Reported measurements

Task: give the experimental result for MnNi3 (Pm-3m, Cu3Au(L1_2) type, ordered, along [111], 290 K).
Answer: saturation magnetostriction -0.5 10⁻⁶

Task: give the experimental result for Yb3Fe5O12 (Ia-3d, garnet, along [100], 78 K).
Answer: saturation magnetostriction 18.3 10⁻⁶

Q: What saturation magnetostriction has been measured for Ni45Fe55 (film)?
A: 20 10⁻⁶.

Q: What saturation magnetostriction has been measured for Ni (Fm-3m, fcc, along [111], 298 K)?
A: -29 10⁻⁶.

Q: What saturation magnetostriction has been measured for Fe0.837Al0.163 (along [100], 293 K)?
A: 92 10⁻⁶.

Q: What saturation magnetostriction has been measured for MgFe2O4 (spinel, along [100])?
A: -10.5 10⁻⁶.

Task: give the experimental result for MgFe2O4 (spinel, partly inverted, 10% of Mg on A sites, 293 K).
Answer: saturation magnetostriction -6 10⁻⁶

Task: give the experimental result for Sm3Fe5O12 (Ia-3d, garnet, along [100], 196 K).
Answer: saturation magnetostriction 49 10⁻⁶

Task: give the experimental result for Fe0.942Si0.058 (3 wt% Si, along [111]).
Answer: saturation magnetostriction -5 10⁻⁶

Q: What saturation magnetostriction has been measured for Fe3O4 (spinel, along [111])?
A: 77.6 10⁻⁶.

Task: give the experimental result for Fe3O4 (along [100], 298 K).
Answer: saturation magnetostriction -15.1 10⁻⁶

Task: give the experimental result for Fe0.879Si0.121 (6.5 wt% Si).
Answer: saturation magnetostriction 0.6 10⁻⁶

Q: What saturation magnetostriction has been measured for Fe80Si9B11 (amorphous, melt-spun ribbon, field-annealed)?
A: 27 10⁻⁶.

Task: give the experimental result for Fe0.81Ga0.19 (polycrystal, A2, directionally grown rod, 240 mm/h, along rod axis, weak <001> texture, 46.3 MPa compressive prestress).
Answer: saturation magnetostriction 108 10⁻⁶

Q: What saturation magnetostriction has been measured for Fe80Ga12.5Al7.5 (polycrystal, <001>-textured rod, along rod axis, maximum value, grown at 22.5 mm/h)?
A: 239 10⁻⁶.

Task: give the experimental result for Ni86Fe14 (approximate value, 298 K).
Answer: saturation magnetostriction -12 10⁻⁶

Task: give the experimental result for Ni83.3Co0.8Mn13.7 (polycrystal, quenched, disordered, 290 K).
Answer: saturation magnetostriction -0.85 10⁻⁶

Task: give the experimental result for Fe2.39Ti0.61O4 (titanomagnetite, spinel, along [100], 298 K).
Answer: saturation magnetostriction 142.5 10⁻⁶

Task: give the experimental result for Y3Fe4GaO12 (garnet, along [100]).
Answer: saturation magnetostriction -1 10⁻⁶

Task: give the experimental result for Fe (from demagnetized state, depends on initial domain distribution, along [100]).
Answer: saturation magnetostriction 20 10⁻⁶

Task: give the experimental result for Y3Fe3.66Ga1.34O12 (along [111], 77 K).
Answer: saturation magnetostriction -0.82 10⁻⁶

Task: give the experimental result for MnFe2O4 (along [111]).
Answer: saturation magnetostriction 6.5 10⁻⁶

Q: What saturation magnetostriction has been measured for Fe0.412Ni0.588 (polycrystal, at 1050 Oe)?
A: 25 10⁻⁶.

Task: give the experimental result for Dy (hexagonal single-crystal coefficient lambda(gamma,2), 0 K value from data to 4.2 K, in the basal plane, 0 K).
Answer: saturation magnetostriction 9400 10⁻⁶

Q: What saturation magnetostriction has been measured for Fe (approximate value, along [111])?
A: -20 10⁻⁶.

Q: What saturation magnetostriction has been measured for Fe0.988Sn0.012 (along [111], 293 K)?
A: -15 10⁻⁶.

Q: What saturation magnetostriction has been measured for Fe0.81Ga0.19 (polycrystal, A2, directionally grown rod, 10 mm/h, along rod axis, strong <001> texture, 74.1 MPa compressive prestress)?
A: 294 10⁻⁶.

Q: What saturation magnetostriction has been measured for Co0.3Zn0.2Fe2.2O4 (along [111], 298 K)?
A: 110 10⁻⁶.

Task: give the experimental result for Fe80Ga17.5Al2.5 (polycrystal, <001>-textured rod, along rod axis, maximum value, grown at 22.5 mm/h).
Answer: saturation magnetostriction 234 10⁻⁶

Task: give the experimental result for Ni (soft (annealed) temper).
Answer: saturation magnetostriction -40 10⁻⁶

Task: give the experimental result for Tb3Fe5O12 (along [100], 298 K).
Answer: saturation magnetostriction -3.3 10⁻⁶

Q: What saturation magnetostriction has been measured for Fe0.879Si0.121 (polycrystal, rapidly quenched, 6.5 wt% Si)?
A: 0.6 10⁻⁶.